By experiment, one obtains for Y3Al5O12 (bcc, high-temperature value) a Grüneisen parameter of 1.3.

By experiment, one obtains for Fe (thermodynamic gamma) a Grüneisen parameter of 1.65.

Measurements on RbF (Fm-3m, rock salt, 300 K) yield a Grüneisen parameter of 1.427.

Measurements on Nb (Im-3m, bcc, 293 K) yield a Grüneisen parameter of 1.6.

By experiment, one obtains for HgTe (F-43m, zincblende, low-temperature limit, from thermal expansion) a Grüneisen parameter of -1.2.

Measurements on Co (at normal volume (V/V0 = 1)) yield a Grüneisen parameter of 1.99.

Measurements on C (diamond, 300 K) yield a Grüneisen parameter of 0.9.

Measurements on LiF (Fm-3m, NaCl structure, thermodynamic, low temperature) yield a Grüneisen parameter of 1.7.